Ca2B6O11(H2O)7 (P-1, meyerhofferite) | experimental | density 2.12 g/cm³
Cs2PtCl6 (Fm-3m, cubic I1_1) | experimental | density 4.197 g/cm³
K3Na8Fe(SO4)6(NO3)2(H2O)6 (ungemachite, measured specific gravity) | experimental | density 2.287 g/cm³
TiC (fcc) | experimental | density 4.94 g/cm³
KCl (cubic, 298 K) | experimental | density 1.984 g/cm³
Ca10(SiO4)(PO4)4(SO4)(OH)2 (hexagonal, calculated from X-ray cell) | experimental | density 3.08 g/cm³
CdInTe2 (tetragonal (β)) | experimental | density 5.55 g/cm³
SrTe (Fm-3m, rock-salt) | experimental | density 4.83 g/cm³